Reported measurements

Researchers measured Si3N4 (amorphous, film, dc, deposited at 950 C from SiCl4 + NH3) and found that its breakdown field is 10 MV/cm.
When SiC (4H) is measured, the breakdown field is 2.8 MV/cm.
When SiO2 (amorphous, film, CVD from SiH4+O2 at 450 C, contains hydrogen) is measured, the breakdown field is 8 MV/cm.
Researchers measured Si (avalanche, doping about 1e16 cm-3, 298 K) and found that its breakdown field is 0.38 MV/cm.
Researchers measured GaN (film, avalanche, pn junction, reduced net doping NaNd/(Na+Nd) 1.7e17 cm-3, along c) and found that its breakdown field is 3.38 MV/cm.
Researchers measured SiO2 (amorphous, film, CVD from SiCl2H2 + N2O at 900 C, contains Cl) and found that its breakdown field is 10 MV/cm.
Researchers measured NaCl (optical-frequency field of CO2 laser, not d.c.) and found that its breakdown field is 1.95 MV/cm.
Researchers measured GaP and found that its breakdown field is 1 MV/cm.
Researchers measured MgAl2O4 (spinel, typical dielectric strength of material) and found that its breakdown field is 0.119 MV/cm.
Researchers measured SiO2 (amorphous, film, electron-beam-assisted CVD, 450 °C substrate, 167 nm thick) and found that its breakdown field is 2.8 MV/cm.
Researchers measured Si (n-type) and found that its breakdown field is 0.25 MV/cm.
When Si3N4 (amorphous, film, LPCVD at 700-800 C, contains 4-8 at.% H) is measured, the breakdown field is 10 MV/cm.
When CaF2 (film, epitaxial on Si) is measured, the breakdown field is 1 MV/cm.
Researchers measured C (diamond) and found that its breakdown field is 4 MV/cm.
Researchers measured BN (ceramic, CVD, DC, along c, 298 K) and found that its breakdown field is 2 MV/cm.
Researchers measured Al2O3 (ceramic, 99.5% pure, average RMS at 60 Hz) and found that its breakdown field is 0.095 MV/cm.
When GaP is measured, the breakdown field is 0.7 MV/cm.
When SiC (P63mc, 4H, along c, 298 K) is measured, the breakdown field is 2.8 MV/cm.
Researchers measured Al2O3 (ceramic, 99.9% pure, average RMS at 60 Hz) and found that its breakdown field is 0.091 MV/cm.
Researchers measured NaBr (optical-frequency field, bulk, uncertain up to 50%) and found that its breakdown field is 5.7 MV/cm.
Researchers measured SiC (6H) and found that its breakdown field is 3.2 MV/cm.
Researchers measured SiC (wurtzite) and found that its breakdown field is 3.8 MV/cm.
When Si3N4 (amorphous, film, LPCVD) is measured, the breakdown field is 10 MV/cm.
Researchers measured BaTiO3 (amorphous, film) and found that its breakdown field is 3 MV/cm.
When SiO2 (quartz, dc, 0.005 cm thick, 213 K) is measured, the breakdown field is 4.1 MV/cm.